Experimental results

compound & method & size of the valence band offset [eV] \\
\hline
InSb (Ge overlayer on InSb substrate, with Ge) & experiment & 0 \\